Values from experiment

When Cu (polycrystal, oxygen-free copper, 99.9%, typical wrought, 293 to 473 K) is measured, the linear thermal expansion coefficient is 17.3 10⁻⁶/K.

Researchers measured Na2Zr2SiP2O12 (ceramic, NaSICON, bulk ceramic, microcracking likely, 298 to 1073 K) and found that its linear thermal expansion coefficient is 2.61 10⁻⁶/K.

When Au0.451Ag0.549 (273 to 373 K) is measured, the linear thermal expansion coefficient is 16.5 10⁻⁶/K.

Researchers measured SiB6 and found that its linear thermal expansion coefficient is 5.4 10⁻⁶/K.

When Ta5Si3 (T2, along c, 293 to 1273 K) is measured, the linear thermal expansion coefficient is 8 10⁻⁶/K.

Researchers measured MgTi2O5 (pseudobrookite, Cmcm setting, along a, 293 to 793 K) and found that its linear thermal expansion coefficient is 2.3 10⁻⁶/K.

When MgO is measured, the linear thermal expansion coefficient is 11.52 10⁻⁶/K.

When Cs0.7V0.1Al0.8Si2.1O6 (pollucite, 303 to 773 K) is measured, the linear thermal expansion coefficient is 0.9 10⁻⁶/K.

Researchers measured Os (P63/mmc, hcp, in the basal plane) and found that its linear thermal expansion coefficient is 4.9 10⁻⁶/K.

Researchers measured Al2O3 (ceramic, 99.5% pure substrate ceramic, 298 to 773 K) and found that its linear thermal expansion coefficient is 7.5 10⁻⁶/K.

When Te (in the basal plane, 293 to 333 K) is measured, the linear thermal expansion coefficient is 27 10⁻⁶/K.

When CaCO3 (aragonite, along a, 298 K) is measured, the linear thermal expansion coefficient is 10.03 10⁻⁶/K.

Researchers measured Fe4N (Pm-3m, γ') and found that its linear thermal expansion coefficient is 7.62 10⁻⁶/K.

When Zr (standard conditions) is measured, the linear thermal expansion coefficient is 5.7 10⁻⁶/K.

Researchers measured CaO (293 to 1273 K) and found that its linear thermal expansion coefficient is 15.2 10⁻⁶/K.

Researchers measured V (Im-3m, bcc, 293 to 993 K) and found that its linear thermal expansion coefficient is 9.7 10⁻⁶/K.

Researchers measured CaGeO3 (perovskite, along a, 520 to 673 K) and found that its linear thermal expansion coefficient is 12.1 10⁻⁶/K.

When ZrS2 (300 to 1273 K) is measured, the linear thermal expansion coefficient is 11.7 10⁻⁶/K.

When Au (293 K) is measured, the linear thermal expansion coefficient is 13 10⁻⁶/K.

Researchers measured TiO2 (average over axes, (2a+c)/3, 299 to 728 K) and found that its linear thermal expansion coefficient is 8.97 10⁻⁶/K.

When Si (along a) is measured, the linear thermal expansion coefficient is 2.59 10⁻⁶/K.

Researchers measured Mg (polycrystal, extruded, microwave sintered powder, 98.5% purity, 0.12% porosity) and found that its linear thermal expansion coefficient is 28.6 10⁻⁶/K.

Researchers measured Bi1.8Dy0.2Ru2O7 (powder, pyrochlore, 300 to 1100 K) and found that its linear thermal expansion coefficient is 12 10⁻⁶/K.

When V (bcc, 473 to 1273 K) is measured, the linear thermal expansion coefficient is 8.95 10⁻⁶/K.